Hg₄Na has a forbidden gap of 0 eV. It is a metal.

HgBr₂ has a 3.6 eV forbidden gap.

Hg₂Nb₂O₇ (E_g = 1.8 eV) is a semiconductor.

The forbidden gap of Hg₃Li is 0 eV, as it is metallic.